{"formula": "UHg4", "source": "measured", "formation enthalpy [kcal/mol]": -4.1}
{"formula": "TiC (Fm-3m, NaCl type, 298 K)", "source": "measured", "formation enthalpy [kcal/mol]": -44}
{"formula": "KCl (298 K)", "source": "measured", "formation enthalpy [kcal/mol]": -106}
{"formula": "NbI5 (298 K)", "source": "measured", "formation enthalpy [kcal/mol]": -65}
{"formula": "KAlH4 (298 K)", "source": "measured", "formation enthalpy [kcal/mol]": -40}
{"formula": "MoS2 (crystalline, 298 K)", "source": "measured", "formation enthalpy [kcal/mol]": -66}
{"formula": "CaHfO3 (298 K)", "source": "measured", "formation enthalpy [kcal/mol]": -425}
{"formula": "InSb (298 K)", "source": "measured", "formation enthalpy [kcal/mol]": -7.4}
{"formula": "Ho2O3", "source": "measured", "formation enthalpy [kcal/mol]": -450}
{"formula": "HgNa3 (298 K)", "source": "measured", "formation enthalpy [kcal/mol]": -9.3}
{"formula": "SbBr3 (298 K)", "source": "measured", "formation enthalpy [kcal/mol]": -62}
{"formula": "TlIO3 (298 K)", "source": "measured", "formation enthalpy [kcal/mol]": -64}
{"formula": "NH2OH (solid, 298 K)", "source": "measured", "formation enthalpy [kcal/mol]": -27}
{"formula": "BaCl2(H2O)2 (291 K)", "source": "measured", "formation enthalpy [kcal/mol]": -349}
{"formula": "AgCl", "source": "measured", "formation enthalpy [kcal/mol]": -30}
{"formula": "UOCl2 (298 K)", "source": "measured", "formation enthalpy [kcal/mol]": -252}
{"formula": "Al2SiO5 (sillimanite, 298 K)", "source": "measured", "formation enthalpy [kcal/mol]": -618}
{"formula": "Sn(OH)4 (298 K)", "source": "measured", "formation enthalpy [kcal/mol]": -269}
{"formula": "MgH2 (298 K)", "source": "measured", "formation enthalpy [kcal/mol]": -18}
{"formula": "CaSO4 (α, soluble)", "source": "measured", "formation enthalpy [kcal/mol]": -340}
{"formula": "LaH2", "source": "measured", "formation enthalpy [kcal/mol]": -50}
{"formula": "Ba3Sb2 (298 K)", "source": "measured", "formation enthalpy [kcal/mol]": -175}
{"formula": "Fe5Si3 (P63/mcm, hexagonal)", "source": "measured", "formation enthalpy [kcal/mol]": -62}
{"formula": "Cr2O3 (rhombohedral, 298 K)", "source": "measured", "formation enthalpy [kcal/mol]": -270}